Laboratory data

Q: What longitudinal speed of sound has been measured for LiIO3 (hexagonal, along [100], 293 K)?
A: 4.13 km/s.

Q: What longitudinal speed of sound has been measured for W (along [110], 293 K)?
A: 5.15 km/s.

Q: What longitudinal speed of sound has been measured for RbCl (Fm-3m, rock salt, Hill average from single-crystal stiffnesses, 295 K)?
A: 3.056 km/s.

Q: What longitudinal speed of sound has been measured for CdTe (low temperature, along [110])?
A: 3.41 km/s.

Q: What longitudinal speed of sound has been measured for TiC (ceramic, 96% dense)?
A: 10.09 km/s.

Q: What longitudinal speed of sound has been measured for Fe3Al2(SiO4)3 (almandine)?
A: 8.51 km/s.

Task: give the experimental result for Fe2SiO4 (Pnma, polycrystal, olivine structure, bulk density 4.39 g/cm3).
Answer: longitudinal speed of sound 6.75 km/s

Task: give the experimental result for MgAl7O11.5 (Fd-3m, spinel, along [001]).
Answer: longitudinal speed of sound 9.1 km/s

Q: What longitudinal speed of sound has been measured for LiTaO3?
A: 6.16 km/s.

Q: What longitudinal speed of sound has been measured for NaClO3 (along [111], 293 K)?
A: 4.09 km/s.

Q: What longitudinal speed of sound has been measured for Mg0.8Fe0.2SiO3 (bronzite (orthopyroxene), along [001])?
A: 7.92 km/s.

Task: give the experimental result for Sr(NO3)2 (Hill average of single-crystal elastic constants, 293 K).
Answer: longitudinal speed of sound 4.047 km/s

Q: What longitudinal speed of sound has been measured for Ca0.07Ba0.23Co3.95Ni0.05Sb12 (Im-3, polycrystal, filled skutterudite, 96% dense, ball milled and hot pressed, 298 K)?
A: 4.52 km/s.

Q: What longitudinal speed of sound has been measured for Th (cubic, 0 K)?
A: 2.862 km/s.

Q: What longitudinal speed of sound has been measured for CdSe (300 K)?
A: 3.86 km/s.

Q: What longitudinal speed of sound has been measured for InSb?
A: 3.8 km/s.